By experiment, one obtains for ZnSe (F-43m, zincblende, 298 K) a unit cell of a = 5.669 Å.